In the laboratory, Gd (P63/mmc, hcp, calculated from cell dimensions) shows a density of 7.948 g/cm³. In the laboratory, Ca6(OH)2Si6O17 (xonotlite) shows a density of 2.75 g/cm³. According to lab measurements, CdMoTeO6 (tetragonal, X-ray density from lattice parameters) has a density of 5.682 g/cm³. In the laboratory, CuTlSe2 (I-42d, chalcopyrite, L.T.) shows a density of 7.11 g/cm³.